{"formula": "Au (1200 K)", "source": "measured", "thermal conductivity [W/(cm K)]": 2.62}
{"formula": "AlN (low oxygen impurity)", "source": "measured", "thermal conductivity [W/(cm K)]": 2.3}